Laboratory data

Researchers measured Ca5(PO4)3F (apatite, 100 g load) and found that its Knoop hardness is 430 kgf/mm².
Researchers measured WSi2 (100 g load) and found that its Knoop hardness is 1090 kgf/mm².
Researchers measured Al2O3 (1000 g load) and found that its Knoop hardness is 1370 kgf/mm².
Researchers measured Ag (fcc) and found that its Knoop hardness is 28 kgf/mm².
Researchers measured SiC ((111) face, β, 100 g load, polished, parallel to face) and found that its Knoop hardness is 2820 kgf/mm².
Researchers measured Be2C (ceramic, hot pressed, 90 to 96% pure, about 92% dense, 298 K) and found that its Knoop hardness is 2700 kgf/mm².
When CdS (25 g load, parallel direction) is measured, the Knoop hardness is 122 kgf/mm².
When ZnSe (polycrystal, CVD) is measured, the Knoop hardness is 105 kgf/mm².
When SiO2 (amorphous, fused silica, 200 g load) is measured, the Knoop hardness is 500 kgf/mm².
When SiC (298 K) is measured, the Knoop hardness is 2600 kgf/mm².
Researchers measured B4C (ceramic, 0.1 kg load) and found that its Knoop hardness is 2800 kgf/mm².
Researchers measured Ca5(PO4)3F (apatite) and found that its Knoop hardness is 430 kgf/mm².